Reported measurements

[lab-measured] NiS2: band gap = 0.3 eV
[lab-measured] ZnO (P63mc, wurtzite, direct, polarisation average, 298 K): band gap = 3.4 eV
[lab-measured] CuInS2: band gap = 1.5 eV
[lab-measured] SiC: band gap = 3.0 eV
[lab-measured] In0.58Ga0.42As0.9P0.1 (direct, 300 K): band gap = 0.8 eV
[lab-measured] MnO: band gap = 3.8 eV
[lab-measured] GaP (thermal band gap, 300 K): band gap = 2.2 eV
[lab-measured] CuAlTe2 (I-42d, chalcopyrite, 300 K): band gap = 2.1 eV
[lab-measured] ZnS (F-43m, zincblende, 300 K): band gap = 3.7 eV
[lab-measured] Cs2O (n-type): band gap = 2.0 eV
[lab-measured] CuInSe2 (electroreflectance, 77 K): band gap = 1.0 eV
[lab-measured] TiO2 (P42/mnm, rutile, direct, low temperature): band gap = 3.0 eV